Experimental results

- BaSe (cubic, 298 K): density (experimental) 5.02 g/cm³
- CaS (oldhamite, specific gravity): density (experimental) 2.58 g/cm³
- SmI2 (Pnma, PbCl2 type, metastable orthorhombic phase, recovered after compression): density (experimental) 5.9 g/cm³
- Cd (P63/mmc, A3, 293 K): density (experimental) 8.646 g/cm³
- (NH4)2FeCl5(H2O) (orthorhombic): density (experimental) 1.99 g/cm³
- Mg (polycrystal, cast and hot-extruded, >99.9% purity): density (experimental) 1.738 g/cm³
- K3NaFeCl6 (R-3c, rinneite): density (experimental) 2.348 g/cm³
- Eu2O3: density (experimental) 7.28 g/cm³
- Tm: density (experimental) 9.291 g/cm³
- Na2Mg3Si6O16(H2O)8 (loughlinite): density (experimental) 2.165 g/cm³
- HfC (Fm-3m, B1 (rock-salt), calculated from X-ray lattice constant): density (experimental) 12.76 g/cm³
- YBa2Cu3O7 (Pmmm): density (experimental) 6.39 g/cm³